Ni31Si12 (film, average in polycrystalline thin film) was studied experimentally, and its Young's modulus equals 177 GPa.